Reported measurements

PbTe (p-type, with Cu) by measurement -> Schottky barrier for holes 0.12 eV
InP (p-type, with Au) by measurement -> Schottky barrier for holes 0.76 eV
Si (p-well in 0.13 um CMOS process, with CoSi2) by measurement -> Schottky barrier for holes 0.35 eV
InP ((110) face, p-type, chemically etched surface, with Ni, 300 K) by measurement -> Schottky barrier for holes 0.96 eV
Si (p-type Si, with Au) by measurement -> Schottky barrier for holes 0.34 eV
Si (interface Fermi level above valence band maximum, with Al) by measurement -> Schottky barrier for holes 0.4 eV
Si ((111) face, p-type, type A epitaxial NiSi2, flat-band value, with NiSi2) by measurement -> Schottky barrier for holes 0.47 eV
InP ((100) face, in situ cleaned, p-type, with Al) by measurement -> Schottky barrier for holes 0.62 eV
GaP (Fermi level above valence maximum at interface, from Schottky barrier data, with Al) by measurement -> Schottky barrier for holes 1.17 eV
Si (p-type, with Pb) by measurement -> Schottky barrier for holes 0.41 eV
ZnSe (interface Fermi level above valence-band maximum, with Au) by measurement -> Schottky barrier for holes 1.34 eV
GaSb (interface Fermi level above valence band maximum, with Au) by measurement -> Schottky barrier for holes 0.07 eV
InP ((100) face, p-type, chemically etched surface, with Au, 300 K) by measurement -> Schottky barrier for holes 0.81 eV
SiC (P63mc, 6H, p-type, with Ni) by measurement -> Schottky barrier for holes 0.96 eV
Si (p-type Si, not corrected for image force, with GdSi2) by measurement -> Schottky barrier for holes 0.71 eV
Si (p-type, with CoSi2) by measurement -> Schottky barrier for holes 0.45 eV